Experimental results

As measured, Rb3VCl6 is found to have a melting point of 749 °C.
As measured, Zr3Al (L1_2 phase lost above 975 C) is found to have a melting point of 1400 °C.
As measured, AsI3 is found to have a melting point of 146 °C.
As measured, PrCl3(H2O)7 is found to have a melting point of 113 °C.